Ba0.85Ca0.15Ti0.9Zr0.1O3 (ceramic, R-T phase boundary) was studied experimentally, and its piezoelectric coefficient d33 equals 650 pC/N.
Er0.05Al0.95N (film) was studied experimentally, and its piezoelectric coefficient d33 equals 6.6 pC/N.
As measured, SbSI (ceramic, hot-pressed) is found to have a piezoelectric coefficient d33 of 40 pC/N.
As measured, (K0.5Na0.5NbO3)0.98(BaTiO3)0.02 (ceramic) is found to have a piezoelectric coefficient d33 of 104 pC/N.
As measured, Bi0.47Na0.4465Ag0.0235Ba0.06TiO3 (ceramic, poled ceramic, 298 K) is found to have a piezoelectric coefficient d33 of 168 pC/N.
As measured, ZnO (bulk, 300 K) is found to have a piezoelectric coefficient d33 of 12 pC/N.
As measured, Pb0.92La0.08(Zr0.6Ti0.4)0.98O3 (ceramic, microwave sintered at 1150 C, 1.2 um grains) is found to have a piezoelectric coefficient d33 of 574 pC/N.
As measured, SbSI (173 K) is found to have a piezoelectric coefficient d33 of 330 pC/N.
PbMg0.2233Nb0.4467Ti0.33O3 was studied experimentally, and its piezoelectric coefficient d33 equals 1500 pC/N.
As measured, Na0.5Bi0.5TiO3 (ceramic, 298 K) is found to have a piezoelectric coefficient d33 of 63 pC/N.
As measured, (Bi0.5Na0.5)0.94Ba0.06TiO3 (film, sol-gel film, printed as pm/V) is found to have a piezoelectric coefficient d33 of 94 pC/N.
Bi0.7Ba0.3Fe0.686Sc0.014Ti0.3O3 (ceramic) was studied experimentally, and its piezoelectric coefficient d33 equals 165 pC/N.